Reported measurements

By experiment, one obtains for YH2 (fcc) a density of 4.29 g/cm³.

By experiment, one obtains for AlCl3 (hexagonal) a density of 2.48 g/cm³.